Measured properties

By experiment, one obtains for LiHg3 a formation enthalpy of -27 kcal/mol.

By experiment, one obtains for TiCl3 (298 K) a formation enthalpy of -172 kcal/mol.

Measurements on Na2SO4 (II, 298 K) yield a formation enthalpy of -331 kcal/mol.

By experiment, one obtains for Au2O3 a formation enthalpy of -3 kcal/mol.

By experiment, one obtains for Ti5Si3 (P63/mcm, D8_8, 298 K) a formation enthalpy of -138 kcal/mol.

Measurements on MnSO4 (evaluated from literature data, 298 K) yield a formation enthalpy of -255 kcal/mol.

Measurements on CeO3(H2O)2 (298 K) yield a formation enthalpy of -389 kcal/mol.

Measurements on Na2CO3 (298 K) yield a formation enthalpy of -270 kcal/mol.

Measurements on PbCl2 yield a formation enthalpy of -83 kcal/mol.

By experiment, one obtains for NbBr5 (298 K) a formation enthalpy of -133 kcal/mol.

Measurements on NaHS(H2O)2 (298 K) yield a formation enthalpy of -199 kcal/mol.

Measurements on CsClO3 (298 K) yield a formation enthalpy of -95 kcal/mol.

Measurements on NiTi (Pm-3m, CsCl type, 298 K) yield a formation enthalpy of -16 kcal/mol.

By experiment, one obtains for CdSO4(H2SO4)2.5 (298 K) a formation enthalpy of -770 kcal/mol.

Measurements on Ba2Si3O8 (298 K) yield a formation enthalpy of -1000 kcal/mol.

Measurements on K2CO3 (291 K) yield a formation enthalpy of -274 kcal/mol.